Reported measurements

Researchers measured MnF2 (P42/mnm, rutile, to CaF2 type, coordination 6 to 8) and found that its transition pressure is 4 GPa.
Researchers measured GaAs (F-43m, zincblende, to SC16, first appearance on compression, 673 K) and found that its transition pressure is 16 GPa.
Researchers measured AlN (P63mc, wurtzite, to rock-salt) and found that its transition pressure is 23 GPa.
Researchers measured MgGeO3 (perovskite, to post-perovskite (CaIrO3 type), growth observed at this pressure, Anderson Au pressure scale, 1325 K) and found that its transition pressure is 63 GPa.
Researchers measured Tl (II, to phase III, 298 K) and found that its transition pressure is 3.7 GPa.
When Ce (303 K) is measured, the transition pressure is 0.75 GPa.
Researchers measured Gd2O3 (Ia-3, cubic C-type, to hexagonal A-type, on compression, approximate) and found that its transition pressure is 12 GPa.
When GaP (ZnS type, to NaCl or NiAs type (coordination 4 to 6)) is measured, the transition pressure is 26 GPa.
When Zn0.84Be0.16Se (F-43m, zinc blende, to metallic rock salt, onset on loading) is measured, the transition pressure is 21 GPa.
When ZnS (ZnS type, to NaCl or NiAs type, coordination 4 to 6) is measured, the transition pressure is 15 GPa.
Researchers measured CaGeO3 (wollastonite, to garnet, 975 K) and found that its transition pressure is 0.8 GPa.
When AgNO3 (between modifications III and IV, 273 K) is measured, the transition pressure is 4.2 GPa.
When NiCoFeCr (Fm-3m, fcc, to hcp, approximate, sluggish) is measured, the transition pressure is 13 GPa.
Researchers measured InAs (Fm-3m, rock-salt, to beta-Sn structure, on loading) and found that its transition pressure is 17 GPa.
When KCl (Fm-3m, B1) is measured, the transition pressure is 2 GPa.
Researchers measured Fe2SiO4 (Fd-3m, spinel, dissociation to wüstite + stishovite, 1000 to 1600 K) and found that its transition pressure is 17 GPa.
Researchers measured Hg (γ (oP4), to δ, hcp Mg type) and found that its transition pressure is 37 GPa.
Researchers measured Tm (hP2 (Mg type), to hR3 (Sm type), 298 K) and found that its transition pressure is 9 GPa.
When Fe2P (P-62m, hexagonal P-62m, to orthorhombic Pnma Co2Si-type structure) is measured, the transition pressure is 8 GPa.
Researchers measured Se (to metallic conducting state) and found that its transition pressure is 12 GPa.
Researchers measured Gd (hP4, to c (cubic close-packed)) and found that its transition pressure is 26 GPa.
When FeO (Fm-3m, B1 (NaCl type), to rhombohedral, nonstoichiometric FexO, hydrostatic, 300 K) is measured, the transition pressure is 16 GPa.
When Li (to fcc, 300 K) is measured, the transition pressure is 7.5 GPa.
When Gd (hR3 (Sm type), to hP4 (La type), 298 K) is measured, the transition pressure is 6.5 GPa.
When RbBr (323 K) is measured, the transition pressure is 0.48 GPa.
Researchers measured H2O (Pn-3m, ice VII, to ice X (proton symmetrization)) and found that its transition pressure is 60 GPa.
Researchers measured AlSb (F-43m, zincblende, to beta-Sn structure, on loading) and found that its transition pressure is 7.2 GPa.
Researchers measured Na (to fcc, 300 K) and found that its transition pressure is 67 GPa.
Researchers measured HgS (Fm-3m, NaCl, to distorted NaCl structure, on pressure increase, 298 K) and found that its transition pressure is 52 GPa.
Researchers measured NiF2 (P42/mnm, powder, tetragonal rutile, to orthorhombic Pnnm, continuous transition) and found that its transition pressure is 1.8 GPa.
Researchers measured CdGa2Se4 (I-4, powder, thiogallate type (defect chalcopyrite), to rock-salt structure, 298 K) and found that its transition pressure is 21 GPa.
Researchers measured TmVO4 (scheelite, to fergusonite, second transition on compression) and found that its transition pressure is 23 GPa.